Laboratory data

Co0.476Pt0.524 (P4/mmm, CuAu (L1_0) type, ordered, face-centred tetragonal cell) was studied experimentally, and its unit cell equals a = 3.812 Å, c = 3.708 Å. As measured, Be2C (Fm-3m, fluorite type) is found to have a unit cell of a = 4.342 Å. As measured, Fe6Cr16NiC6 (Fm-3m, Cr23C6 type) is found to have a unit cell of a = 10.62 Å. As measured, C8OsF6 (stage I graphite intercalation compound, primitive hexagonal) is found to have a unit cell of a = 4.92 Å, c = 8.1 Å. As measured, TiO2 (tetragonal) is found to have a unit cell of a = 4.58 Å, c = 2.98 Å. As measured, Pr2Zr2O7 (Fd-3m, pyrochlore) is found to have a unit cell of a = 10.69 Å. NdCu2In (Fm-3m, MnCu2Al type) was studied experimentally, and its unit cell equals a = 6.735 Å. As measured, Ag2Al (powder, 298 K) is found to have a unit cell of a = 2.878 Å, c = 4.622 Å. Nb0.25Ti0.5Hf0.25 (Im-3m, polycrystal, bcc, cold-worked wire, quenched from 1100 C) was studied experimentally, and its unit cell equals a = 3.35 Å. Ni1.32Mo6S8 was studied experimentally, and its unit cell equals a = 9.48 Å, c = 10.21 Å. ErCu4Al (P6/mmm, CaCu5 type) was studied experimentally, and its unit cell equals a = 5.039 Å, c = 4.139 Å. As measured, NaFeO2 (powder, β-NaFeO2 type) is found to have a unit cell of a = 5.673 Å, b = 5.385 Å, c = 7.144 Å.